Measurements on ZrC (ceramic) yield a Young's modulus of 355 GPa.

Measurements on Ru (P63/mmc, hcp) yield a Young's modulus of 431.6 GPa.

By experiment, one obtains for Nb (bcc) a Young's modulus of 104 GPa.

By experiment, one obtains for Ru (hcp, 293 K) a Young's modulus of 414 GPa.

Measurements on Cu (whisker, along its axis) yield a Young's modulus of 97 GPa.

Measurements on Al29.1Cr30.8Nb11.2Si7.7Ti21.2N100 (Fm-3m, film, NaCl type fcc, deposited at -150 V bias) yield a Young's modulus of 390 GPa.

By experiment, one obtains for V a Young's modulus of 134 GPa.

Measurements on Zr0.92Y0.16O2.08 (ceramic, 8YSZ, dense, 1173 K) yield a Young's modulus of 155 GPa.

Measurements on Al2O3 (ceramic, approximate, alumina matrix) yield a Young's modulus of 380 GPa.

Measurements on SiO2 (amorphous, fused quartz glass) yield a Young's modulus of 78 GPa.

By experiment, one obtains for CaF2 (typical value) a Young's modulus of 90 GPa.

Measurements on Lu (polycrystal, 300 K) yield a Young's modulus of 69.4 GPa.